{"formula": "MnS0.5Se0.5 (Fm-3m, NaCl type)", "source": "experimental", "unit cell": "a = 5.34 Å"}
{"formula": "MgAl2O4 (Fd-3m, spinel)", "source": "experimental", "unit cell": "a = 8.11 Å"}
{"formula": "Sr(Sr0.5U0.5)O3 (orthorhombic)", "source": "experimental", "unit cell": "a = 6.22 Å, b = 8.65 Å, c = 6.01 Å"}
{"formula": "Nb3Os (Pm-3n, A15)", "source": "experimental", "unit cell": "a = 5.13 Å"}
{"formula": "NiNb2O6 (columbite type)", "source": "experimental", "unit cell": "a = 14.03 Å, b = 5.69 Å, c = 5.03 Å"}
{"formula": "HgPt3O6 (powder, orthorhombic)", "source": "experimental", "unit cell": "a = 10.33 Å, b = 7.26 Å, c = 6.29 Å"}
{"formula": "Th0.56Na0.44B6 (cubic solid solution)", "source": "experimental", "unit cell": "a = 4.13 Å"}
{"formula": "CuAl2O4 (Fd-3m, spinel)", "source": "experimental", "unit cell": "a = 8.08 Å"}
{"formula": "CuBe2.35 (MgCu2 type (C15), A sites partly occupied by Be)", "source": "experimental", "unit cell": "a = 5.94 Å"}
{"formula": "Ca2.7Sr0.3Co4O9 (powder, misfit-layered cobaltite, rock-salt sublattice of misfit structure, oxygen content 9+delta)", "source": "experimental", "unit cell": "b = 4.6 Å"}
{"formula": "Pb5S2I6 (monoclinic)", "source": "experimental", "unit cell": "a = 14.33 Å"}
{"formula": "CsCuBr3 (orthorhombic)", "source": "experimental", "unit cell": "a = 12.78 Å, b = 7.67 Å, c = 12.65 Å"}
{"formula": "NaLi1.5Al1.5Al6(BO3)3Si6O18(OH)3F (R3m, elbaite)", "source": "experimental", "unit cell": "a = 15.81 Å, c = 7.08 Å"}
{"formula": "Ce5Pb3Ag (P63/mcm, Hf5Sn3Cu type)", "source": "experimental", "unit cell": "a = 9.64 Å, c = 6.77 Å"}
{"formula": "I (orthorhombic, 291 K)", "source": "experimental", "unit cell": "a = 4.78 Å, b = 7.25 Å, c = 9.77 Å"}
{"formula": "LiAlO2 (R-3m, α, NaHF2 type)", "source": "experimental", "unit cell": "a = 2.8 Å, c = 14.21 Å"}